Reported measurements

Tl4PbTe3 (tetragonal) | measured | unit cell c = 13.085 Å
YBa2Cu3O6 (P4/mmm, oxygen-deficient perovskite, 298 K) | measured | unit cell a = 3.864 Å, c = 11.849 Å
Ca10(SiO4)0.27(PO4)5.46(SO4)0.27Cl2 (powder, hexagonal) | measured | unit cell a = 9.63 Å, c = 6.783 Å
Bi0.9Er0.1FeO3 (R3c, film, rhombohedral perovskite, nominal composition, coexisting with Pnma phase) | measured | unit cell a = 5.562 Å, c = 13.749 Å